| compound | density [g/cm³], experimental |
|---|---|
| S (P21/c, monoclinic, X-ray density, 376 K) | 1.944 |
| CaCuSi4O10 (tetragonal) | 3.04 |
| Na3AlF6 (monoclinic, 293 K) | 2.9 |
| NaH (Fm-3m, rock-salt) | 1.396 |
| LiMnO2 (Pmmn, orthorhombic) | 4.2 |
| Sn2P2Se6 (monoclinic) | 5.11 |
| Ca6Cu3(SO4)3(OH)12(H2O)2 (P21/c, vonbezingite, calculated from X-ray cell) | 2.81 |
| CuFe2S3 (Pnma, cubanite) | 4.1 |
| Al(H2AsO4)3(H2O)2 (orthorhombic) | 3.21 |
| NH4H2PO4 (I-42d) | 1.8 |
| Ca(UO2)2(AsO4)2(H2O)8 (uranospinite, natural, water content varies with humidity) | 3.45 |
| Ca2SiO4(H2O) (hillebrandite) | 2.69 |
| K3UO2F5 (tetragonal, 293 K) | 4.263 |
| In10Pb5.5Fe1.5S22 (monoclinic) | 5.893 |
| BN (polycrystal, hexagonal, pyrolytic BN, zero porosity) | 2.26 |
| SrI2 (Eu-doped scintillator) | 4.6 |